Values from experiment

[experimental] BeO (P63mc, wurtzite): Vickers or Knoop hardness = 14.71 GPa
[experimental] VSi2 (P6222, C40): Vickers or Knoop hardness = 13.73 GPa
[experimental] B (R-3m, β-B): Vickers or Knoop hardness = 20.15 GPa
[experimental] NbSi2 (P6222, C40): Vickers or Knoop hardness = 10.3 GPa